Experimental results

## Sn
Lab-measured results
heat of fusion: 6.99 kJ/mol

## Na2SiO3(H2O)5
Lab-measured results
heat of fusion: 30.5 kJ/mol

## Mg (P63/mmc, hcp)
Lab-measured results
heat of fusion: 8.954 kJ/mol

## Li
Lab-measured results
heat of fusion: 2.9 kJ/mol

## Zn
Lab-measured results
heat of fusion: 7.19 kJ/mol

## Se (equilibrium, chain-polymer crystal)
Lab-measured results
heat of fusion: 6.23 kJ/mol

## As (α)
Lab-measured results
heat of fusion: 24.44 kJ/mol

## GaCl3
Lab-measured results
heat of fusion: 11.13 kJ/mol

## Cu0.911Ge0.089 (α(Cu) solid solution)
Lab-measured results
heat of fusion: 9.735 kJ/mol

## WCl6 (β)
Lab-measured results
heat of fusion: 6.694 kJ/mol

## O2 (solid)
Lab-measured results
heat of fusion: 0.44 kJ/mol

## Te
Lab-measured results
heat of fusion: 17.6 kJ/mol

## NaPb
Lab-measured results
heat of fusion: 16.7 kJ/mol

## AlBr3 (trigonal)
Lab-measured results
heat of fusion: 11.25 kJ/mol

## N2O4 (solid)
Lab-measured results
heat of fusion: 15 kJ/mol

## CaAl2Si2O8 (P-1, anorthite)
Lab-measured results
heat of fusion: 123 kJ/mol

## CaZn
Lab-measured results
heat of fusion: 22.175 kJ/mol

## Mg (P63/mmc, hcp)
Lab-measured results
heat of fusion: 9 kJ/mol

## AlCl3
Lab-measured results
heat of fusion: 35.355 kJ/mol

## Ag
Lab-measured results
heat of fusion: 11.28 kJ/mol

## Li2SO4
Lab-measured results
heat of fusion: 7.5 kJ/mol

## SiO2 (α-quartz)
Lab-measured results
heat of fusion: 8.5 kJ/mol

## Na
Lab-measured results
heat of fusion: 2.603 kJ/mol

## PrBr3
Lab-measured results
heat of fusion: 47.28 kJ/mol

## CdTe
Lab-measured results
heat of fusion: 43.9 kJ/mol

## Cs2SO4 (I (high-temperature hexagonal))
Lab-measured results
heat of fusion: 35.69 kJ/mol

## Mg(NO3)2(H2O)6
Lab-measured results
heat of fusion: 41 kJ/mol

## Cs (Im-3m, bcc)
Lab-measured results
heat of fusion: 2.096 kJ/mol

## SnTe
Lab-measured results
heat of fusion: 42.6 kJ/mol

## H2O2 (solid)
Lab-measured results
heat of fusion: 12.22 kJ/mol

## KF
Lab-measured results
heat of fusion: 28.04 kJ/mol

## As2O3
Lab-measured results
heat of fusion: 18.7 kJ/mol